Experimental results

Tb0.2Dy0.8Al2 | measured | Curie-Weiss temperature 75 K